Forbidden gap
- Nd2S3: 2.65 eV
- K2Hg6S7: 1.51 eV